Measured properties

| composition | density [kg/m³], experimental |
|---|---|
| Y (293 K) | 4469 |
| Cu (average for cast and rolled metal, 298 K) | 8906 |
| Fe0.923Si0.077 (4 wt% Si, 298 K) | 7650 |
| Cu (commercially pure) | 8900 |
| VF3 (292 K) | 3392 |
| H2O (ice, 213 K) | 924 |
| C0.42H0.58 (amorphous, film, a-C:H, rf cathode PECVD) | 1170 |
| Na2SeO4(H2O)10 (298 K) | 1610 |
| ZrN (theoretical pore-free density) | 7290 |
| P (red, 293 K) | 2200 |
| Al (>99.5% pure) | 2710 |
| Ir (100 K) | 22580 |